Reported measurements

Experiments find that MoO3 (rhombic) has a melting point of 795 °C. Experiment gives CoF2 a melting point of 1200 °C. Experiment gives Ca5(PO4)3Cl (apatite) a melting point of 1612 °C. Experiment gives MoB (congruent) a melting point of 2550 °C. Experiment gives LiSCN a melting point of 266 °C. Experiments find that Ba3Al2O6 has a melting point of 1625 °C. Experiments find that NiSb (hexagonal) has a melting point of 1147 °C. Experiment gives NaTaO3 a melting point of 1780 °C.